Values from experiment

| composition | formation enthalpy [kcal/mol], lab-measured |
|---|---|
| CoO (298 K) | -55.2 |